Laboratory data

By experiment, one obtains for Fe (polycrystal, adiabatic, polycrystalline average, 298 K) a bulk modulus of 170 GPa.

Measurements on ZrP2O7 (ceramic, about 96% dense, pressureless sintered) yield a bulk modulus of 60 GPa.

Measurements on MgO (periclase, Vinet equation of state, 300 K) yield a bulk modulus of 160 GPa.

By experiment, one obtains for Mg2SiO4 (isothermal, 1200 K) a bulk modulus of 106.9 GPa.

Measurements on C (amorphous, film, tetrahedral amorphous carbon (ta-C)) yield a bulk modulus of 330 GPa.

By experiment, one obtains for Ca5(PO4)3OH (hexagonal) a bulk modulus of 89 GPa.

Measurements on Tc (P63/mmc, polycrystal, hcp, 298 K) yield a bulk modulus of 281 GPa.

By experiment, one obtains for KCl a bulk modulus of 21 GPa.

By experiment, one obtains for KCl0.205Br0.795 (adiabatic, 673 K) a bulk modulus of 13.08 GPa.

By experiment, one obtains for NaCl (adiabatic) a bulk modulus of 23.8 GPa.

Measurements on Ge yield a bulk modulus of 77.86 GPa.

By experiment, one obtains for KCN (NaCl type) a bulk modulus of 14.3 GPa.

By experiment, one obtains for Au (300 K) a bulk modulus of 173.2 GPa.

Measurements on Cr2O3 (R-3c, eskolaite, isothermal) yield a bulk modulus of 231 GPa.

By experiment, one obtains for CoO (Fm-3m, periclase type, adiabatic, compression data refitted with Birch-Murnaghan equation) a bulk modulus of 185 GPa.

By experiment, one obtains for Mo3Al2C (powder, β-Mn type, Birch equation of state fit, 298 K) a bulk modulus of 221 GPa.

By experiment, one obtains for Al (220 K) a bulk modulus of 77.4 GPa.

By experiment, one obtains for Ti0.751Nb0.219Zr0.02Ta0.007O0.003 (Im-3m, β (bcc)) a bulk modulus of 119.3 GPa.

By experiment, one obtains for TlBr a bulk modulus of 22.5 GPa.

By experiment, one obtains for TmSe0.32Te0.68 (isothermal, initial value at zero pressure) a bulk modulus of 37 GPa.

Measurements on Re (Reuss value from single-crystal elastic constants, 923 K) yield a bulk modulus of 352.6 GPa.

By experiment, one obtains for YH3 (hcp, pressure derivative 5.0) a bulk modulus of 71.9 GPa.

Measurements on Sn (tetragonal, adiabatic, 497 K) yield a bulk modulus of 51.9 GPa.

By experiment, one obtains for HgTe a bulk modulus of 45.5 GPa.